Values from experiment

## Pt12Si5 (P4/n, α, high-temperature, Pt12Si5 type)
Measured results
density: 17 g/cm³

## SiO2 (amorphous, film, sputtered, 400 nm thick)
Measured results
density: 2.2 g/cm³

## Fe (Im-3m, ferrite, X-ray density)
Measured results
density: 7.9 g/cm³

## Ag2FeSnS4 (hocartite, tetragonal)
Measured results
density: 4.8 g/cm³

## Nd (α, hexagonal, 293 K)
Measured results
density: 7 g/cm³

## RbIO4
Measured results
density: 3.9 g/cm³

## ZrO2
Measured results
density: 5.9 g/cm³

## HgO
Measured results
density: 11 g/cm³

## NaCl (Fm-3m, halite, mineral specific gravity)
Measured results
density: 2.2 g/cm³

## Mn14CuFe(AsO4)(AsO3)5(SiO4)2(OH)6 (R3, dixenite, calculated from X-ray cell)
Measured results
density: 4.4 g/cm³

## Ca2Al2SiO7 (298 K)
Measured results
density: 3 g/cm³

## U3Si (bct)
Measured results
density: 16 g/cm³